According to lab measurements, Se (gray, hexagonal, 298 K) has a density of 4.8 g/cm³.
According to lab measurements, K2Ca2Mg(SO4)4(H2O)2 (polyhalite, mineral, listed as specific gravity) has a density of 2.8 g/cm³.
According to lab measurements, Rb2PbO3 (Pnma, X-ray density) has a density of 5.84 g/cm³.
In the laboratory, WC (hexagonal) shows a density of 15.6 g/cm³.
According to lab measurements, Tb (hexagonal, 298 K) has a density of 8.23 g/cm³.
According to lab measurements, Ti3P has a density of 4.64 g/cm³.
In the laboratory, TaB2 (298 K) shows a density of 12.6 g/cm³.
According to lab measurements, CoFe2O4 (Fd-3m, ceramic, cubic spinel, 298 K) has a density of 5.236 g/cm³.